Laboratory data

Experiments find that NH4Br (Pm-3m, α, CsI type, 293 K) has a density of 2.436 g/cm³. Experiment gives Au0.835Cu0.165 (298 K) a density of 17.95 g/cm³. Experiment gives Fe (polycrystal, wrought commercially pure iron) a density of 7.86 g/cm³. Experiments find that Xe (solid) has a density of 3.78 g/cm³.